Values from experiment

By experiment, one obtains for Tl0.96Ba2Nd0.2Ca0.8Cu2O6.86 (equatorial Cu-O(1), for Cu-O) a bond length of 1.93 Å.
Measurements on VP2 (C2/m, As2Nb (Ge2Os) type, shortest, for V-P) yield a bond length of 2.43 Å.
Measurements on CrSi2 (P6222, C40 type, for Cr-Si) yield a bond length of 2.48 Å.
Measurements on CaZrO3 (Pnma, GdFeO3-type perovskite, mean over the BO6 octahedron, for Zr-O) yield a bond length of 2.096 Å.
By experiment, one obtains for Sr2P6O17 (P21, mean for the other of two Sr sites (coordination 7 and 8), for Sr-O) a bond length of 2.62 Å.
Measurements on Be2SiO4 (phenacite, mean of four bonds, site Be1, for Be-O) yield a bond length of 1.645 Å.
By experiment, one obtains for K2Co(NCS)4(H2O)3 (P21212, for N-C) a bond length of 1.15 Å.
By experiment, one obtains for OsO2 (P42/mnm, rutile, metal-metal distance along c axis, undistorted rutile, for Os-Os, along c) a bond length of 3.19 Å.
Measurements on KFeF3 (mean octahedral M-X distance, for Fe-F) yield a bond length of 2.06 Å.
By experiment, one obtains for ICl (α, one of two inequivalent molecules, for I-Cl) a bond length of 2.37 Å.
Measurements on Al2O3 (R-3c, sapphire, three longer bonds of the octahedron, for Al-O) yield a bond length of 1.971 Å.
Measurements on PbS (Fm-3m, NaCl type, for Pb-S) yield a bond length of 2.97 Å.
By experiment, one obtains for CaAl4Si2O10(OH)2 (margarite, mean of tetrahedron, site T11, for Si-O) a bond length of 1.622 Å.
By experiment, one obtains for RbAg4I5 (6-coordinate Rb, for Rb-I) a bond length of 3.62 Å.
Measurements on Ni3P (I-4, shortest, for Ni-P) yield a bond length of 2.21 Å.
Measurements on Mg10Si3O14(OH)4 (Pnnm, superhydrous phase B, mean over octahedral Si site, for Si-O, 298 K) yield a bond length of 1.814 Å.
By experiment, one obtains for VO2 (ordinary low-temperature insulating form, distorted rutile, short V-V distance in alternating pairs, for V-V) a bond length of 2.62 Å.
Measurements on Hg(CN)2 (tetragonal, for Hg-C) yield a bond length of 1.99 Å.
Measurements on CuCl2(H2O)2 (eriochalcite, to H2O, square-planar bond, for Cu-O) yield a bond length of 1.93 Å.
Measurements on K3W2Cl9 (P63/m, longer of two W-Cl distances, for W-Cl) yield a bond length of 2.48 Å.
Measurements on SrSnO3 (perovskite, for Sn-O) yield a bond length of 2.02 Å.
Measurements on PtP2 (Pa-3, pyrite type, for P-P) yield a bond length of 2.18 Å.
Measurements on TbNiC2 (for Tb-Tb) yield a bond length of 3.594 Å.
Measurements on Mo3Ir (Pm-3n, A15, for Mo-Mo) yield a bond length of 2.48 Å.